Values from experiment

formula, source, refractive index
"Be3SiO4(OH)2(H2O) (at 589 nm, beryllite, least principal value)", experimental, 1.541
"Na9(SO4)4(IO3) (at 589 nm, hectorfloresite, least principal value)", experimental, 1.493
"Na2Sr3Zr(CO3)6(H2O)3 (at 589 nm, weloganite, least principal value)", experimental, 1.558
"ZnS (P63mc, wurtzite)", experimental, 2.378
"Ba2NaNb5O15 (at 457.9 nm, orthorhombic, least principal value, 298 K)", experimental, 2.2931
"As2O3 (monoclinic, greatest principal value)", experimental, 2.01
"SiO2 (amorphous, at 1064 nm, synthetic fused silica, HPFS 7980)", experimental, 1.4496
"Ca4(OH)2Si6O15(H2O)3 (at 589 nm, gyrolite, along c)", experimental, 1.535